Measured properties

Co0.8Mn1.2P (approximate) | measured | Curie temperature 445 K
Mn0.61Zn0.35Fe2.04O4 (Fd-3m, spinel) | measured | Curie temperature 458 K
Li0.75Fe2Sb0.25O4 | measured | Curie temperature 750 K
La1.2Sr1.8Mn2O7 (I4/mmm, Sr3Ti2O7 type) | measured | Curie temperature 130 K
Y3Fe5O12 (garnet) | measured | Curie temperature 553 K
Ni74.8Ga25Fe0.2 | measured | Curie temperature 41.3 K
NdCo4B (P6/mmm) | measured | Curie temperature 460 K
FePt (P4/mmm, L1_0) | measured | Curie temperature 750 K
In0.94Fe0.06As (film, n-type, approximate) | measured | Curie temperature 120 K
LaKMnMoO6 (double perovskite, approximate value) | measured | Curie temperature 180 K
Pd0.969Fe0.031 (Fm-3m, polycrystal, fcc, nominal composition, quenched) | measured | Curie temperature 114.6 K
Rb2CrCl4 (K2NiF4 type, varies with sample preparation) | measured | Curie temperature 52.4 K
La2NiMnO6 | measured | Curie temperature 280 K
CuFe2O4 (Fd-3m, spinel) | measured | Curie temperature 766 K
Fe3N (ε (hexagonal)) | measured | Curie temperature 500 K
Ni1.6MnSb (CaF2 type) | measured | Curie temperature 470 K